{"formula": "Sb (polycrystal, rhombohedral, 500 K)", "source": "lab-measured", "thermal conductivity [W/(m K)]": 19.4}
{"formula": "BaTiO3 (322 K)", "source": "lab-measured", "thermal conductivity [W/(m K)]": 2.9}